Laboratory data

compound, source, activation energy of diffusion [eV]
"SiO2 (amorphous, ion implanted, O2 anneal, for As)", measured, 3.7
"Al (Fm-3m, fcc, for Cu)", measured, 1.3096
"SiC (F-43m, polycrystal, 3C, for C, 2123 to 2573 K)", measured, 8.72
"Se (amorphous, for Fe)", measured, 0.38
"Ag (Fm-3m, fcc, second term of two-exponential fit, for Ag, 550 to 1228 K)", measured, 2.35
"Ge (for O, 924 to 1124 K)", measured, 2.08
"NaCl (intrinsic range, for Na, 823 to 973 K)", measured, 1.8
"GaAs (2e+18 carriers per cm³, n-type starting material, excess As pressure, for Sn, 1123 to 1373 K)", measured, 1.9
"Sn (I41/amd, white tin, for Au, along c)", measured, 0.478
"Pt (Fm-3m, fcc, self-diffusion, for Pt)", measured, 2.96
"LiNbO3 (z-cut, y-propagating waveguide, perpendicular to surface, for Ti, along c)", measured, 3.11
"CdTe (Bridgman-grown, independent of Cd pressure, for Co)", measured, 0.75
"Fe (Im-3m, α, bcc, substitutional impurity, for Co)", measured, 2.4
"TiAl (γ, Arrhenius regime, below about 1450 K, for Ti)", measured, 2.59
"NaF (for Na, 823 to 923 K)", measured, 2
"Ta (average of experimental values, interstitial solute, for N)", measured, 1.69